compound	unit cell (experimental)
Ba7Sn3S13 (orthorhombic)	a = 12.386 Å, b = 24.173 Å, c = 8.872 Å
K3(VO)(HV2O3)(PO4)2(HPO4)	a = 6.975 Å, b = 13.559 Å, c = 14.13 Å
Fe (Fm-3m, γ, fcc, 1273 K)	a = 3.652 Å
Cu2HgGeS4 (high-temperature orthorhombic)	c = 6.314 Å
TlHoSe2 (R-3m, α-NaFeO2 type)	a = 4.17 Å, c = 23.16 Å
GaNiMnO4 (Fd-3m, cubic spinel, 298 K)	a = 8.38 Å
LaAlO3 (pseudo-cubic perovskite, pseudo-cubic lattice parameter)	a = 3.79 Å
Ni2AlBO5 (ludwigite type)	a = 12.013 Å, b = 9.111 Å, c = 2.942 Å
BaSnO3 (Pm-3m, cubic perovskite)	a = 4.112 Å
Ge2Sb2Te5 (metastable cubic)	a = 6.029 Å
NbSe2 (P63/mmc, 2Ha-NbS2 type, 298 K)	a = 3.445 Å, c = 12.544 Å
KRb2C60 (fcc)	a = 14.337 Å